Sb2Te3 (congruent) by measurement -> melting point 622 °C
K4MnCl6 (incongruent) by measurement -> melting point 445 °C
Pt0.848Ir0.152 (liquidus temperature) by measurement -> melting point 1820 °C
NaNO3 (trigonal) by measurement -> melting point 307 °C
Cd5Ga2S8 (incongruent) by measurement -> melting point 965 °C
K2Ta4O11 (incongruent) by measurement -> melting point 1520 °C
GeS2 (orthorhombic) by measurement -> melting point 840 °C
GdPd (Cmcm, CrB type, congruent) by measurement -> melting point 1380 °C
CuO by measurement -> melting point 1330 °C
Cu (oxygen-free copper, 99.92% min) by measurement -> melting point 1080 °C
KBO2 by measurement -> melting point 940 °C
RaBr2 (orthorhombic) by measurement -> melting point 728 °C
Au2Bi (maldonite, cubic, incongruent) by measurement -> melting point 373 °C
HoAl (incongruent (peritectic decomposition)) by measurement -> melting point 1120 °C
YbF3 (hexagonal) by measurement -> melting point 1160 °C
KN3 (tetragonal, in vacuum) by measurement -> melting point 350 °C
H6TeO6 by measurement -> melting point 136 °C
NH3OHClO4 (solid, endotherm peak, heated at 6 C/min) by measurement -> melting point 96 °C
LiBH4 (approximate) by measurement -> melting point 275 °C
SeCl4 by measurement -> melting point 305 °C
HBO2 (γ, cubic) by measurement -> melting point 236 °C
Ti2O3 (approximate) by measurement -> melting point 1900 °C
P4O6 (monoclinic) by measurement -> melting point 24 °C
VN by measurement -> melting point 2360 °C
TlGaGeS4 by measurement -> melting point 807 °C
Na2B4O7 (α, orthorhombic) by measurement -> melting point 742 °C
KAlBr4 by measurement -> melting point 191 °C
Mo3Si (cubic, incongruent) by measurement -> melting point 2020 °C
PtSi by measurement -> melting point 1230 °C
Cs2SnI2Cl2 by measurement -> melting point 333 °C
HBO2 (P-43n, cubic, HBO2-I) by measurement -> melting point 236 °C
Sn (metallic) by measurement -> melting point 232 °C